The band gap is 1.7 eV in YBa₂Cu₃O₆, against 1.4 eV in CuTeI.